Measured properties

## Os (hcp)
Measured results
melting point: 3300 K

## Al65Cu20Fe15 (cubic approximant)
Measured results
melting point: 1281 K

## TiC
Measured results
melting point: 3450 K

## CeMg2
Measured results
melting point: 1023 K

## KClO3
Measured results
melting point: 645.1 K

## I2
Measured results
melting point: 387.4 K

## Al2O3 (in vacuum, tungsten container, 0.0224% impurities)
Measured results
melting point: 2324 K

## Al6Si2O13 (orthorhombic)
Measured results
melting point: 2120 K

## TlBr (Pm-3m, CsCl type, congruent)
Measured results
melting point: 733 K

## Cr
Measured results
melting point: 2164 K

## RbI
Measured results
melting point: 913 K

## Ra
Measured results
melting point: 1000 K

## W
Measured results
melting point: 3650 K

## Ti (Im-3m, β, body-centered cubic)
Measured results
melting point: 1941 K

## In2Te3 (cubic)
Measured results
melting point: 940.15 K

## CuI
Measured results
melting point: 875 K

## Au (freezing point, ITS-90 fixed point)
Measured results
melting point: 1337.3 K

## MgF2
Measured results
melting point: 1530 K

## FeS
Measured results
melting point: 1461 K

## La2O3 (X-type cubic, recommended value)
Measured results
melting point: 2578 K

## HfO2 (cubic)
Measured results
melting point: 3063 K

## H2 (hexagonal)
Measured results
melting point: 13.9 K

## H2 (solid, triple point of equilibrium hydrogen)
Measured results
melting point: 13.803 K

## V2O5
Measured results
melting point: 937.7 K